Ru(NH3)6Cl3 (for Ru, 291 K) was studied experimentally, and its effective paramagnetic moment equals 2.1 μB. As measured, KO2 (V, per O2- ion, Curie-Weiss fit, for O) is found to have an effective paramagnetic moment of 1.9 μB. Dy2O3 (for Dy) was studied experimentally, and its effective paramagnetic moment equals 11 μB. PrNi1.95Al0.05 (for Pr) was studied experimentally, and its effective paramagnetic moment equals 3.7 μB. YBa2Cu3O6.75 (orthorhombic, average per Cu ion, for Cu) was studied experimentally, and its effective paramagnetic moment equals 0.3 μB. Er2(SO4)3(H2O)8 (from room-temperature susceptibility, Curie law without Weiss constant, for Er, 298 K) was studied experimentally, and its effective paramagnetic moment equals 9.5 μB. As measured, Cr(NH3)6I2 (for Cr, 295 K) is found to have an effective paramagnetic moment of 4.9 μB. (NH4)2Co(SO4)2(H2O)6 (for Co, 300 K) was studied experimentally, and its effective paramagnetic moment equals 5.1 μB.